Experimental results

In the laboratory, NH4NO3 (IV, 298 K) shows a formation enthalpy of -87 kcal/mol.
According to lab measurements, ZnSeO3 (298 K) has a formation enthalpy of -156 kcal/mol.
In the laboratory, Li2CrO4 (298 K) shows a formation enthalpy of -332 kcal/mol.
According to lab measurements, GdC2 (298 K) has a formation enthalpy of -25 kcal/mol.
In the laboratory, In2S3 (SOL-A, 298 K) shows a formation enthalpy of -85 kcal/mol.
According to lab measurements, H3PO3 (relative to white phosphorus) has a formation enthalpy of -230 kcal/mol.
In the laboratory, SiO2 (quartz, average value, 298.15 K) shows a formation enthalpy of -218 kcal/mol.
In the laboratory, SiC (cubic, 298 K) shows a formation enthalpy of -18 kcal/mol.
According to lab measurements, NaF (Fm-3m, rock salt) has a formation enthalpy of -136 kcal/mol.
According to lab measurements, HgO (orthorhombic, 298 K) has a formation enthalpy of -22 kcal/mol.
In the laboratory, Se (amorphous, glass, relative to gray hexagonal Se) shows a formation enthalpy of 1.1 kcal/mol.
According to lab measurements, NaI (291 K) has a formation enthalpy of -69 kcal/mol.
In the laboratory, PbCO3 (Pnma, cerussite, 298 K) shows a formation enthalpy of -168 kcal/mol.
In the laboratory, IrBr3 (298 K) shows a formation enthalpy of -33 kcal/mol.
According to lab measurements, Ca(ClO2)2 (298 K) has a formation enthalpy of -162 kcal/mol.
In the laboratory, HgS (cinnabar, 298 K) shows a formation enthalpy of -14 kcal/mol.
According to lab measurements, UO2 (298 K) has a formation enthalpy of -259 kcal/mol.
In the laboratory, CsF (298 K) shows a formation enthalpy of -132 kcal/mol.
According to lab measurements, CsO2 (298 K) has a formation enthalpy of -70 kcal/mol.
According to lab measurements, PuBr3 (298 K) has a formation enthalpy of -187 kcal/mol.
In the laboratory, Co(NH3)6Br3 (298 K) shows a formation enthalpy of -240 kcal/mol.
In the laboratory, NaNO2 (II) shows a formation enthalpy of -86 kcal/mol.
In the laboratory, LiBr(NH3)3 shows a formation enthalpy of -153 kcal/mol.
According to lab measurements, K2O (fluorite type, 298 K) has a formation enthalpy of -86 kcal/mol.
According to lab measurements, SrSO4 (BaSO4 type, 298 K) has a formation enthalpy of -345 kcal/mol.
According to lab measurements, NaCNS (thiocyanate, 298 K) has a formation enthalpy of -42 kcal/mol.
According to lab measurements, RbI (293 K) has a formation enthalpy of -81 kcal/mol.
According to lab measurements, MnSi1.7 (298 K) has a formation enthalpy of -18 kcal/mol.
In the laboratory, SnS shows a formation enthalpy of -23 kcal/mol.
According to lab measurements, H4SiO4 (298 K) has a formation enthalpy of -341 kcal/mol.
According to lab measurements, SmI3 (298 K) has a formation enthalpy of -153 kcal/mol.
In the laboratory, TmI3 (β, 298 K) shows a formation enthalpy of -138 kcal/mol.